[measured] Zn3(PO4)2(H2O)4 (at 589 nm, β-hopeite, middle principal value): refractive index = 1.582
[measured] SiO2 (amorphous, film): refractive index = 1.48
[measured] Na2Ti2O3(SiO3)2 (at 589 nm, greatest principal value): refractive index = 2.02
[measured] CsI (film, visible): refractive index = 1.806
[measured] CaMoO4 (at 404.66 nm, along c, 292.65 K): refractive index = 2.0616
[measured] K2FeCl5(H2O) (at 589 nm, erythrosiderite, middle principal value): refractive index = 1.75
[measured] InSb (at 18000 nm): refractive index = 3.86
[measured] Ca(UO2)2Si6O15(H2O)5 (P2/c, at 589 nm, haiweeite, Haiwee reservoir specimen, greatest principal value): refractive index = 1.578